According to lab measurements, Au (at 650 nm) has a reflectance of 92 %.
According to lab measurements, FeAsS (arsenopyrite, white light, natural mineral, mean value) has a reflectance of 53.7 %.
In the laboratory, PbMnTeO6 (at 650 nm, kuranakhite) shows a reflectance of 23 %.
In the laboratory, Ag (film, at 1500 nm, chemically deposited) shows a reflectance of 98.4 %.
According to lab measurements, Ag3SbS3 (at 700 nm, pyrargyrite, maximum) has a reflectance of 28 %.
In the laboratory, Co (at 8000 nm, smooth surface, 298 K) shows a reflectance of 96 %.
In the laboratory, Cu2FeSnS4 (I-42m, at 700 nm, stannite, R1, lower of two polarised values, natural mineral) shows a reflectance of 26.4 %.
According to lab measurements, Al3Mg2 (at 235 nm) has a reflectance of 52 %.
According to lab measurements, TiO2 (P42/mnm, at 248 nm, rutile, from measured n and k, along c) has a reflectance of 34 %.
In the laboratory, Cd (at 474 nm) shows a reflectance of 74 %.
According to lab measurements, Mn (at 546 nm) has a reflectance of 59.5 %.
According to lab measurements, Sb (at 546 nm, native antimony, arsenic type, Rp, minimum reflectance, freshly polished) has a reflectance of 61.6 %.
In the laboratory, Ni (red light, exact wavelength not stated; polished surface) shows a reflectance of 65.9 %.
According to lab measurements, AuAgTe4 (at 600 nm, sylvanite, maximum) has a reflectance of 62 %.
In the laboratory, Ag (at 589.3 nm, 298 K) shows a reflectance of 95 %.
In the laboratory, Co (at 5240 nm) shows a reflectance of 86.2 %.
In the laboratory, ZnCO3 (at 8000 nm, smithsonite) shows a reflectance of 11 %.
In the laboratory, Ni (at 9540 nm) shows a reflectance of 98 %.
According to lab measurements, FeSbS (P21/c, at 400 nm, gudmundite, R2, higher of two polarisations, natural mineral) has a reflectance of 52.6 %.
According to lab measurements, Pd8As3 (at 589 nm, stillwaterite, R1, polished section) has a reflectance of 53.1 %.
In the laboratory, IrAs2 (P21/c, at 546 nm, iridarsenite, R1, natural grain with minor Ru) shows a reflectance of 45.4 %.
According to lab measurements, Si (at 10600 nm, typical value, 298 K) has a reflectance of 30 %.
In the laboratory, Rh (film, at 10000 nm, evaporated) shows a reflectance of 96 %.
In the laboratory, KFe2S3 (Cmcm, at 700 nm, rasvumite, R2, polished section) shows a reflectance of 27 %.